BaTiO3 (tetragonal, single-domain) was studied experimentally, and its piezoelectric coefficient d15 equals 564 pC/N.
ZnO (P63mc, wurtzite) was studied experimentally, and its piezoelectric coefficient d15 equals -8.3 pC/N.
CdS was studied experimentally, and its piezoelectric coefficient d15 equals -14 pC/N.
As measured, Pb(Mg0.2167Nb0.4333Ti0.35)O3 (ceramic, perovskite, poled, 298 K) is found to have a piezoelectric coefficient d15 of 936 pC/N.